Measured properties

When Na2SiO3(H2O)6 is measured, the density is 1.8 g/cm³.

When BN (P63/mmc, hexagonal) is measured, the density is 2.3 g/cm³.

Researchers measured KBr (cubic, 298 K) and found that its density is 2.7 g/cm³.

Researchers measured N2 (face-centred cubic) and found that its density is 1 g/cm³.

When Na3As (P63/mmc, Na3As type) is measured, the density is 2.4 g/cm³.

When Li3NiMnCoO6 (layered) is measured, the density is 4.7 g/cm³.

Researchers measured LiBO2 (second modification) and found that its density is 2.7 g/cm³.

Researchers measured Pt0.95Ir0.05 and found that its density is 21 g/cm³.

Researchers measured ClF3 (solid, 153 K) and found that its density is 2.5 g/cm³.

When SiO2 (amorphous, film, thermally grown at 1000 C) is measured, the density is 2.2 g/cm³.

Researchers measured WP2 and found that its density is 9.3 g/cm³.

When In2O3 (film, ion-beam sputtered at 800 eV, 97.7% dense) is measured, the density is 7 g/cm³.